Experimental results

Task: give the experimental result for Fe8Ge3O18.
Answer: unit cell a = 8.75 Å, b = 5.11 Å, c = 14.28 Å

Q: What unit cell has been measured for BaAg0.4Ga3.6 (I4/mmm, ThCr2Si2 type)?
A: a = 4.62 Å, c = 10.76 Å.